Reported measurements

Experiments find that Ni0.437Pd0.563 (well-annealed alloy, 30 wt% Ni, 293 K) has a linear thermal expansion coefficient of 14.7 10⁻⁶/K.

Experiments find that LiAlSiO4 (β-eucryptite, average over directions; listed for 1200 °C, possibly a mean up to it, 1473 K) has a linear thermal expansion coefficient of -9 10⁻⁶/K.

Experiments find that Zr2O(PO4)2 (α, along c) has a linear thermal expansion coefficient of 7 10⁻⁶/K.

Experiments find that Yb2Zr2O7 (1273 K) has a linear thermal expansion coefficient of 10.5 10⁻⁶/K.

Experiment gives Mo (wrought, 298 K) a linear thermal expansion coefficient of 5.4 10⁻⁶/K.

Experiments find that Ag0.81In0.14Cd0.05 (15 mass% In, 5 mass% Cd, 773 K) has a linear thermal expansion coefficient of 22.5 10⁻⁶/K.

Experiment gives ZrW2O8 (P213, cubic P2_13, 0.45 to 400 K) a linear thermal expansion coefficient of -9.4 10⁻⁶/K.

Experiment gives Fe3Al2Si3O12 (almandine, 298 K) a linear thermal expansion coefficient of 8.1 10⁻⁶/K.

Experiment gives BaLaCo2O6 (double perovskite, oxygen-deficient (O6-delta), high-temperature range, may include chemical expansion, 773 to 1173 K) a linear thermal expansion coefficient of 29.8 10⁻⁶/K.

Experiment gives BeO (P63mc, wurtzite, mean, 293 to 1273 K) a linear thermal expansion coefficient of 9.3 10⁻⁶/K.

Experiments find that CuCl (300 K) has a linear thermal expansion coefficient of 15.4 10⁻⁶/K.

Experiments find that Ta (polycrystal, recrystallized) has a linear thermal expansion coefficient of 6.6 10⁻⁶/K.

Experiments find that Dy2O3 (cubic) has a linear thermal expansion coefficient of 7.74 10⁻⁶/K.

Experiment gives Sc (P63/mmc, α, hexagonal close-packed, along c, 300 K) a linear thermal expansion coefficient of 15.1 10⁻⁶/K.

Experiments find that KBr has a linear thermal expansion coefficient of 40.3 10⁻⁶/K.

Experiment gives LiH (Fm-3m, NaCl type) a linear thermal expansion coefficient of 36 10⁻⁶/K.